Measured properties

CsI (Tl-doped scintillator) by measurement -> density 4.5 g/cm³
PbI2 by measurement -> density 6.1 g/cm³
Fe3Si (Fm-3m, D0_3) by measurement -> density 7.2 g/cm³
CuNiBiS3 (P212121, mückeite) by measurement -> density 6.1 g/cm³